composition, source, refractive index
Al2O3 (300 K), experimental, 1.74